Band gap
- Sr₃Ge₂O₄Se₃: 2.96 eV
- MgSrSnSe₄: 1.8 eV